Experimental results

compound & method & cohesive energy [kcal/mol] \\
\hline
Li (heat of sublimation at the melting point) & experiment & 38 \\
Ne (solid, at melting point) & experiment & 0.5 \\
Cu (Fm-3m, fcc, latent heat of sublimation) & experiment & 81 \\
V & experiment & 122 \\
Rb & experiment & 20 \\
Ni (heat of sublimation at 25 C, 298 K) & experiment & 102 \\
Re (standard enthalpy of atomisation, 298 K) & experiment & 189 \\
Ag (heat of atomization) & experiment & 69 \\
P (red) & experiment & 80 \\
Zn (P63/mmc, hcp) & experiment & 32 \\
GaAs & experiment & 146 \\
ZnF2 & experiment & 245 \\
Cs (heat of sublimation at 25 C, 298 K) & experiment & 19 \\
Th (enthalpy of atomisation at 298 K, 298 K) & experiment & 138 \\
Ru (heat of atomization at 25 C, 298 K) & experiment & 153 \\
InP (F-43m, sphalerite, heat of atomization from formation and evaporation heats) & experiment & 157 \\